Reported measurements

NbC (Fm-3m, fcc B1, 298 K) by measurement -> thermal conductivity 0.14 W/(cm K)
MgO (1600 K) by measurement -> thermal conductivity 0.071 W/(cm K)
KCl (200 K) by measurement -> thermal conductivity 0.111 W/(cm K)
Bi (polycrystal, 298.2 K) by measurement -> thermal conductivity 0.079 W/(cm K)
GaAs (F-43m, zincblende, 300 K) by measurement -> thermal conductivity 0.44 W/(cm K)
Al (purity at least 99.9%, 3 K) by measurement -> thermal conductivity 23.2 W/(cm K)
Si (Fd-3m, diamond) by measurement -> thermal conductivity 1.57 W/(cm K)
Y2O3 (doped with 1.05 wt% Nd2O3, 299 K) by measurement -> thermal conductivity 0.133 W/(cm K)
LiYF4 (I41/a, scheelite, Nd-doped) by measurement -> thermal conductivity 0.06 W/(cm K)
SiC (P63mc, 6H, 300 K) by measurement -> thermal conductivity 3.7 W/(cm K)
W (2500 K) by measurement -> thermal conductivity 1 W/(cm K)
SiC (F-43m, 3C) by measurement -> thermal conductivity 4.5 W/(cm K)
SiC (ceramic, pressureless sintered, density 3.0 g/cm3, 298 K) by measurement -> thermal conductivity 0.43 W/(cm K)
C (Fd-3m, diamond) by measurement -> thermal conductivity 22.9 W/(cm K)
Mg2SiO4 (ceramic, forsterite) by measurement -> thermal conductivity 0.034 W/(cm K)
NH4ClO4 (polycrystal, solid, pressed powder, 2.3% porosity, 373.2 K) by measurement -> thermal conductivity 0.00452 W/(cm K)
GaN (n-type) by measurement -> thermal conductivity 2.2 W/(cm K)
Zr0.838Y0.162O1.919 (ceramic, sintered, 86.7% dense, corrected to zero porosity, 1366.5 K) by measurement -> thermal conductivity 0.0166 W/(cm K)
Mn3O4 (ceramic, fired at 1547 K, bulk density 4.21 g/cm3, not fully dense, 399.7 K) by measurement -> thermal conductivity 0.0347 W/(cm K)
SiC (F-43m, 3C, doping 8e20 cm-3, 293 K) by measurement -> thermal conductivity 1.3 W/(cm K)
Ti (at least 99.9% pure, 6 K) by measurement -> thermal conductivity 0.0863 W/(cm K)
Be (293 K) by measurement -> thermal conductivity 1.7 W/(cm K)
Na0.01Mn0.99Te (400 K) by measurement -> thermal conductivity 0.019 W/(cm K)
LiF (74 K) by measurement -> thermal conductivity 1.6 W/(cm K)